Experimental results

[lab-measured] NaGaSi3O8 (high albite, 298 K): unit cell = a = 8.209 Å, b = 12.965 Å, c = 7.142 Å
[lab-measured] MnTa2O6 (P42/mnm, trirutile): unit cell = a = 4.773 Å, c = 9.31 Å
[lab-measured] NaPrS2 (Fm-3m, NaCl type, cations statistically distributed): unit cell = a = 5.777 Å
[lab-measured] Pb4Sb6S13 (robinsonite, monoclinic): unit cell = a = 23.698 Å